{"formula": "Ni2MnSn (Fm-3m, L2_1 Heusler)", "source": "experimental", "saturation moment per atom [μB]": 0.995}
{"formula": "Ni (Fm-3m, fcc, from saturation magnetization at 0 K, 0 K)", "source": "experimental", "saturation moment per atom [μB]": 0.604}
{"formula": "LaFe11.5Si1.5", "source": "experimental", "saturation moment per atom [μB]": 1.71}
{"formula": "CoFe2O4 (Fd-3m, spinel, from saturation magnetisation)", "source": "experimental", "saturation moment per atom [μB]": 0.529}
{"formula": "Fe0.65Co0.35 (peak of Pauling-Slater curve)", "source": "experimental", "saturation moment per atom [μB]": 2.426}
{"formula": "VAu4 (approximate, one of several experimental values)", "source": "experimental", "saturation moment per atom [μB]": 0.2}
{"formula": "Co0.5Ni0.5", "source": "experimental", "saturation moment per atom [μB]": 1.14}
{"formula": "CrO2 (derived from samples mixed with Cr2O3, 0 K)", "source": "experimental", "saturation moment per atom [μB]": 0.69}
{"formula": "TbCo4B", "source": "experimental", "saturation moment per atom [μB]": 0.83}
{"formula": "FeB (α, printed per 3d atom)", "source": "experimental", "saturation moment per atom [μB]": 0.625}
{"formula": "Co2ZrSn (Fm-3m, L2_1)", "source": "experimental", "saturation moment per atom [μB]": 0.378}
{"formula": "CeFe10SiC0.5 (I41/amd, powder, filled BaCd11 type, 4.2 K)", "source": "experimental", "saturation moment per atom [μB]": 1.06}
{"formula": "Ni (bulk value)", "source": "experimental", "saturation moment per atom [μB]": 0.6}
{"formula": "CoPt (P4/mmm, L1_0, sample only partially ordered)", "source": "experimental", "saturation moment per atom [μB]": 0.95}
{"formula": "Cu2MnAl (0 K)", "source": "experimental", "saturation moment per atom [μB]": 1.02}
{"formula": "GdCo2 (amorphous, extrapolated to 0 K)", "source": "experimental", "saturation moment per atom [μB]": 1.39}
{"formula": "NdCo9Si2 (I41/amd, BaCd11-derived tetragonal, 4.2 K)", "source": "experimental", "saturation moment per atom [μB]": 0.925}
{"formula": "Y2Fe17H2.7", "source": "experimental", "saturation moment per atom [μB]": 1.47}
{"formula": "Fe0.945Pd0.055 (extrapolated to 0 K)", "source": "experimental", "saturation moment per atom [μB]": 2.19}
{"formula": "Co0.07Ti0.93O2 (I41/amd, film, anatase, film on LaAlO3, moment per Co, 298 K)", "source": "experimental", "saturation moment per atom [μB]": 0.00747}
{"formula": "Ni1.6Co0.4Mn0.8Fe0.2Ga0.8Si0.2 (film, from magnetization, interdiffused multilayer film)", "source": "experimental", "saturation moment per atom [μB]": 1.12}
{"formula": "Mn1.8Fe1.2O4 (spinel)", "source": "experimental", "saturation moment per atom [μB]": 0.379}
{"formula": "MnP (saturation moment; zero-field state is helical below 47 K, 0 K)", "source": "experimental", "saturation moment per atom [μB]": 0.65}
{"formula": "SrZn2Fe16O27 (P63/mmc, ceramic, W-type, small SrCO3 addition)", "source": "experimental", "saturation moment per atom [μB]": 0.75}